Reported measurements

Nb (initial density of shock-test sample) | lab-measured | density 8.586 g/cm³
NiBr2(NH3)6 (given as specific gravity) | lab-measured | density 1.837 g/cm³
Si (solid at melting point, 1693 K) | lab-measured | density 2.3 g/cm³
Sr2ScSbO6 (tetragonal) | lab-measured | density 5.49 g/cm³
Ba2SnS4 (α, monoclinic, directly measured density) | lab-measured | density 4.09 g/cm³
C (P63/mmc, graphite, specific gravity) | lab-measured | density 2.2 g/cm³
ZnS (P63mc, wurtzite, 300 K) | lab-measured | density 4.11 g/cm³
WO2.98 (monoclinic, X-ray density) | lab-measured | density 7.22 g/cm³
Sb4O4(SO4)(OH)2 (klebelsbergite, calculated from X-ray cell) | lab-measured | density 4.69 g/cm³
Na2Ca(SO4)2 (C2/c, glauberite) | lab-measured | density 2.8 g/cm³
LiI (cubic, 298 K) | lab-measured | density 4.06 g/cm³
Li2B4O7 | lab-measured | density 2.45 g/cm³
GeO2 (quartz type, hexagonal, 298 K) | lab-measured | density 4.228 g/cm³
Cd2(Re4Te4(CN)12)(H2O)6 (orthorhombic, calculated from X-ray cell) | lab-measured | density 3.98 g/cm³
LiIO3 (P63, α) | lab-measured | density 4.488 g/cm³
Ga (solid, just below melting point, 302.75 K) | lab-measured | density 5.904 g/cm³
PrP5O14 (P21/c, monoclinic I) | lab-measured | density 3.35 g/cm³
TlPbAs3S6 (edenharterite, calculated from X-ray cell) | lab-measured | density 5.09 g/cm³
NbN (cubic, theoretical density) | lab-measured | density 8.36 g/cm³
P (red-II) | lab-measured | density 2.31 g/cm³
LaFeO3 (Pnma, powder, orthorhombic perovskite, Pbnm) | lab-measured | density 6.705 g/cm³
Bi2Mo3O12 (monoclinic, 298 K) | lab-measured | density 5.95 g/cm³
CaSrV2O6(OH)2(H2O)3 (delrioite, calculated from X-ray cell) | lab-measured | density 3.16 g/cm³
Ca2SiO4 (γ, 298 K) | lab-measured | density 2.965 g/cm³
Cu3ErSe3 (trigonal, Cu2Gd2/3Se2 type) | lab-measured | density 7.16 g/cm³
VN (cubic) | lab-measured | density 6.13 g/cm³
Rb2Pd(CN)4(H2O) (Pnna) | lab-measured | density 2.56 g/cm³
MnO(OH) (feitknechtite (β-MnOOH)) | lab-measured | density 3.8 g/cm³
Ni3S4 (polydymite) | lab-measured | density 4.7 g/cm³
UGa2 (P6/mmm, AlB2 type, X-ray density, 298 K) | lab-measured | density 10.3 g/cm³
Al2O3 (ruby, natural gemstone, Cr-containing) | lab-measured | density 4.01 g/cm³
Be3P2 (anti-Mn2O3 type, 298 K) | lab-measured | density 2.25 g/cm³